{"formula": "Sb (296 K)", "source": "measured", "Poisson's ratio": 0.375}
{"formula": "CsBr (polycrystal, cubic, polycrystal average from single-crystal data, 293 K)", "source": "measured", "Poisson's ratio": 0.26}
{"formula": "Ho (derived from other measured elastic data)", "source": "measured", "Poisson's ratio": 0.255}
{"formula": "GaAs (F-43m, zincblende, along [100], 300 K)", "source": "measured", "Poisson's ratio": 0.31}
{"formula": "Al (sheet, approximate handbook value)", "source": "measured", "Poisson's ratio": 0.35}
{"formula": "ZrO2 (monoclinic)", "source": "measured", "Poisson's ratio": 0.25}
{"formula": "V (polycrystal, bcc)", "source": "measured", "Poisson's ratio": 0.361}
{"formula": "Os (P63/mmc, hcp, annealed, 298 K)", "source": "measured", "Poisson's ratio": 0.25}
{"formula": "Ni (fcc)", "source": "measured", "Poisson's ratio": 0.312}
{"formula": "KBr (Fm-3m, rock salt, Hill average of single-crystal constants, 300 K)", "source": "measured", "Poisson's ratio": 0.275}
{"formula": "Zr (commercially pure, grade 702, 298 K)", "source": "measured", "Poisson's ratio": 0.35}
{"formula": "InP (F-43m, zincblende, along [100])", "source": "measured", "Poisson's ratio": 0.36}
{"formula": "Pd77Cu6Si17 (amorphous)", "source": "measured", "Poisson's ratio": 0.41}
{"formula": "MgO (polycrystal, hot-pressed, specimen density 3.574 g/cm3, edgewise flexural mode, 298 K)", "source": "measured", "Poisson's ratio": 0.187}
{"formula": "Zr2WP2O12 (ceramic, about 97% dense, sintered with MgO additive)", "source": "measured", "Poisson's ratio": 0.25}
{"formula": "Ni (>99% purity)", "source": "measured", "Poisson's ratio": 0.31}
{"formula": "In (298 K)", "source": "measured", "Poisson's ratio": 0.45}
{"formula": "Re (P63/mmc, hcp, 298 K)", "source": "measured", "Poisson's ratio": 0.29}
{"formula": "SiC (ceramic, engineering ceramic)", "source": "measured", "Poisson's ratio": 0.14}
{"formula": "Mg1.8Fe0.2SiO4 (olivine, isotropic aggregate average, 1400 K)", "source": "measured", "Poisson's ratio": 0.259}
{"formula": "SiO2 (amorphous, fused silica, 298 K)", "source": "measured", "Poisson's ratio": 0.17}
{"formula": "H2O (P63/mmc, ice Ih, nu13 = -S13/S11, stress in basal plane, transverse strain along c, in the basal plane, 257 K)", "source": "measured", "Poisson's ratio": 0.224}
{"formula": "Sr", "source": "measured", "Poisson's ratio": 0.304}
{"formula": "SiC", "source": "measured", "Poisson's ratio": 0.212}